Measured properties

TlBa2CaCu2O7 (P4/mmm, Tl-1212) by measurement -> superconducting temperature 90 K
Bi2Sr2CuO6 (polycrystal, Bi2201, tunnelling sample) by measurement -> superconducting temperature 8.9 K
PrRu4Sb12 (Im-3, filled skutterudite) by measurement -> superconducting temperature 1.04 K
Bi2Sr2CuO6 (2201, approximate value, nominal composition, nonstoichiometric) by measurement -> superconducting temperature 10 K
La (hexagonal (α)) by measurement -> superconducting temperature 4.88 K
Nb0.24Tc0.76 (chi phase (alpha-Mn type)) by measurement -> superconducting temperature 12.9 K
La (one of two values listed) by measurement -> superconducting temperature 4.8 K
Er1.2Mo6S8 (R-3, Chevrel) by measurement -> superconducting temperature 2 K
Ba0.6K0.4BiO3 (Pm-3m, maximum Tc) by measurement -> superconducting temperature 32 K
Nb5Mo25Re25Ru35Rh10 (P63/mmc, hcp) by measurement -> superconducting temperature 6.51 K
HgBa2Ca2Cu3O8 (ambient pressure) by measurement -> superconducting temperature 135 K
Ti0.7527Mo0.2473 (Im-3m, polycrystal, β, quenched from 1300 °C) by measurement -> superconducting temperature 3.7 K
Th2C3 (I-43d, Pu2C3 type, high-pressure synthesized) by measurement -> superconducting temperature 4.1 K
Al (film, disordered film, residual resistivity 81.3 nohm m) by measurement -> superconducting temperature 1.514 K
(Sr4Sc2O6)Fe2P2 (P4/nmm) by measurement -> superconducting temperature 17 K
YBa2Cu3O7 (orthorhombic) by measurement -> superconducting temperature 94 K
YBa2Cu3O7 (film, pulsed laser deposited on polycrystalline YSZ tape, transition width 1.2 K) by measurement -> superconducting temperature 88 K
RbCs2C60 by measurement -> superconducting temperature 33 K
LuBa2Cu3O7 (orthorhombic Y123 type, oxygen content 7-x) by measurement -> superconducting temperature 89.5 K
YBa2Cu3O7 (film, highest for a-axis oriented sputtered films, off-stoichiometric metals) by measurement -> superconducting temperature 84.9 K
YbBa2Cu3O7 (ceramic, layered perovskite) by measurement -> superconducting temperature 88 K
La (hcp) by measurement -> superconducting temperature 4.9 K
Cu2Mo6S8 (PbMo6S8 type) by measurement -> superconducting temperature 10.8 K
Bi2Sr2Ca3Cu4O12 (film, Bi-2234, zero resistance) by measurement -> superconducting temperature 43 K